- PbAu2 (Fd-3m, MgCu2 type (C15), 298 K): formation enthalpy (experimental) -1.2 kJ/mol
- InCl (298 K): formation enthalpy (experimental) -186 kJ/mol
- TeCl4 (298 K): formation enthalpy (experimental) -323 kJ/mol
- BaCl2(H2O)2 (298 K): formation enthalpy (experimental) -1456.9 kJ/mol
- ZnAl2O4 (cubic, 298 K): formation enthalpy (experimental) -2071.1 kJ/mol
- N2H6(ClO4)2 (solid): formation enthalpy (experimental) -293 kJ/mol
- UO3 (β, 298.15 K): formation enthalpy (experimental) -1220.3 kJ/mol
- Ag2CO3 (298 K): formation enthalpy (experimental) -505.8 kJ/mol
- RhO (298 K): formation enthalpy (experimental) -90.3 kJ/mol
- Hg2(NO3)2(H2O)2 (P21/c, 298.15 K): formation enthalpy (experimental) -865.8 kJ/mol
- Cu(ClO4)2(H2O)6 (monoclinic): formation enthalpy (experimental) -1928.4 kJ/mol
- BaCO3 (298 K): formation enthalpy (experimental) -1213.2 kJ/mol
- FeSi (298 K): formation enthalpy (experimental) -80.33 kJ/mol
- Ca(NO3)2(H2O)4 (298 K): formation enthalpy (experimental) -2130 kJ/mol
- MoS3 (298 K): formation enthalpy (experimental) -257.2 kJ/mol
- NaBr (298.15 K): formation enthalpy (experimental) -361.02 kJ/mol
- V5Si3 (298 K): formation enthalpy (experimental) -421 kJ/mol
- Ni2O3 (298 K): formation enthalpy (experimental) -490 kJ/mol
- MgSiO3 (clinoenstatite, 298.15 K): formation enthalpy (experimental) -1546.8 kJ/mol
- Ca4Al2(NO2)2(OH)12(H2O)4 (AFm, 298 K): formation enthalpy (experimental) -7493.1 kJ/mol
- CaC2 (C11, 298 K): formation enthalpy (experimental) -62.7 kJ/mol
- NaAlSi2O6 (C2/c, jadeite, 298 K): formation enthalpy (experimental) -3025.1 kJ/mol
- Zn2SiO4 (298 K): formation enthalpy (experimental) -1636.7 kJ/mol
- Co3O4 (298 K): formation enthalpy (experimental) -900 kJ/mol